Values from experiment

Experiment gives CeO1.710 (rhombohedral, fluorite-related, equivalent hexagonal subcell of fluorite-related structure, 298 K) a unit cell of a = 3.92 Å, c = 9.64 Å. Experiments find that KFeF3 (Pm-3m, cubic perovskite) has a unit cell of a = 4.12 Å. Experiment gives NaMnPO4 (natrophilite) a unit cell of a = 10.52 Å, b = 6.32 Å, c = 4.97 Å. Experiment gives (ZnS)0.973(CuAlS2)0.027 (F-43m, zincblende) a unit cell of a = 5.41 Å. Experiments find that Mn2Ga (I4/mmm, film, D0_22, on MgO (001), grown at 500 C) has a unit cell of c = 7.21 Å. Experiment gives Tb2O1.6F0.4Bi (I4/mmm, polycrystal, ThCr2Si2 type, nominal F content, impurity phases present) a unit cell of a = 3.91 Å, c = 13.13 Å. Experiments find that Mn (γ, face-centred tetragonal A6, face-centred tetragonal cell, 298 K) has a unit cell of a = 3.78 Å, c = 3.53 Å. Experiment gives Ca2Mg5Si8O22F2 (fluor-tremolite, tremolite type) a unit cell of a = 9.78 Å, b = 18.01 Å, c = 5.27 Å.